Take the band gap of Ag₂Mo₃Te₃O₁₆ to be around 2.85 eV. For Ag₂SrSiS₄, the band gap is 2.08 eV.